| composition | heat of adsorption [kcal/mol], experimental |
|---|---|
| W (film, evaporated film, initial heat at zero coverage, for H2, 298 K) | 45 |
| Cu (dilute layer, chemisorption, for H2) | 8 |
| W (polycrystal, desorption activation energy, state 1, for Cd) | 41 |
| Fe ((100) face, initial, low coverage, for H2) | 24 |
| Cr (film, evaporated film, initial heat, for O2, 298 K) | 174 |
| AgCl (for C2H4) | 6.9 |
| Fe (chemisorption, for O2) | 136 |
| Pt ((111) face, initial heat, for H2O) | 12 |